## Cr (bcc)
Lab-measured results
shear modulus: 120 GPa

## Mg2SiO4 (wadsleyite (β), aggregate average, 298 K)
Lab-measured results
shear modulus: 115 GPa